Laboratory data

Experiments find that Al2SiO5 (Pnma, sillimanite, mean, octahedral Al1 site, for Al-O) has a bond length of 1.9 Å.
Experiment gives HgI2 (tetrahedral metal coordination, for Hg-I) a bond length of 2.8 Å.
Experiment gives Ni23.75Co23.75Fe23.75Cr23.75Pd5 (Fm-3m, fcc, average over all atomic pairs, from average lattice) a bond length of 2.5 Å.
Experiments find that Ag3PO4 (cubic, for P-O) has a bond length of 1.5 Å.
Experiments find that CoSbS (Pmn21, marcasite type (costibite), two of three, for Co-Sb, 298 K) has a bond length of 2.5 Å.
Experiment gives KAlF4 (P4/mbm, tetragonal, for K-F) a bond length of 2.8 Å.
Experiment gives BiOI (Bi-halogen distance within layer, for Bi-I) a bond length of 3.4 Å.
Experiments find that Fe (bcc, for Fe-Fe, 298 K) has a bond length of 2.5 Å.